Experimental results

| composition | quadrupole splitting [mm/s], experimental |
|---|---|
| Gd2Fe14B (8j1 site, for Fe, 85 K) | 0.32 |
| Fe9(PO4)O8 (Fe(2) octahedral Fe(III), fit model II, for Fe, 292 K) | 0.04 |
| YSr2Cu2.9Fe0.1O7 (doublet I, square-planar Cu(1) site; oxygen content nominal, for Fe, 298 K) | 1.75 |
| FeS2 (Pa-3, powder, pyrite, mineral in coal, gamma-irradiated 284 Gy, for Fe, 90 K) | 0.62 |
| Fe2TiO4 (spinel, Fe2+, sites not distinguished, for Fe, 298 K) | 1.91 |
| Ag2SnTe3 (for Te) | 2.5 |
| Zn0.97Fe0.03O (P63mc, powder, zincite, as-milled, nominal composition, for Fe, 298 K) | 0.66 |
| FeCO3 (for Fe, 298 K) | 1.79 |